formula & method & Debye temperature [K] \\
\hline
Ag (value used to scale measured specific heat to Debye curve) & experiment & 215 \\
Al (limit at 0 K, elastic) & experiment & 430.6 \\
GaN (P63mc, wurtzite) & experiment & 600 \\
Ag (low-temperature T^3 fit, calorimetric) & experiment & 217 \\
Tl (calorimetric) & experiment & 96 \\
Hf (high-temperature value, from half the Debye temperature up to it, calorimetric) & experiment & 210 \\
Cr (Debye fit to heat capacity where Cv is about half the Dulong-Petit value, calorimetric) & experiment & 460 \\
LaB6 & experiment & 396 \\
Cu (from elastic data at absolute zero, elastic, 0 K) & experiment & 344 \\
Nb (calorimetric) & experiment & 275 \\
LuCu2Si2 (low-temperature limit, calorimetric) & experiment & 376 \\
Sm & experiment & 166 \\
LuNiAl (calorimetric) & experiment & 247 \\
U (low-temperature limit, calorimetric) & experiment & 248 \\
SnSe (Pnma, derived from sound speeds along b, elastic, 300 K) & experiment & 142 \\
ZnSe (extrapolated to 0 K, calorimetric) & experiment & 271 \\
Pb (from heat capacity at T near half the Debye temperature, calorimetric) & experiment & 85 \\
Sn (I41/amd, white, fit where heat capacity is half the Dulong-Petit value, calorimetric) & experiment & 170 \\
Ti2AlN (211 MAX phase, calorimetric) & experiment & 692 \\
GaP (F-43m, zincblende) & experiment & 493 \\
Mg (from about half the Debye temperature up to it, calorimetric) & experiment & 325 \\
CaF2 (diffraction) & experiment & 438 \\
RbMnF3 (Pm-3m, perovskite, Hill average of measured single-crystal constants, elastic, 300 K) & experiment & 376.7 \\
HoB12 & experiment & 886 \\
Cu2GeS3 (300 K) & experiment & 254 \\
InP & experiment & 302 \\
TiSi2 (from fit to resistivity curve, along [010], resistivity) & experiment & 520 \\
HgTe & experiment & 138 \\
Cu2S & experiment & 145 \\
InSb (low-temperature limit, calorimetric) & experiment & 200 \\
ThNi3Al2 (polycrystal, Haucke compound, calorimetric) & experiment & 393.5 \\
Sr8Zn8Ge38 (powder, diffraction) & experiment & 270 \\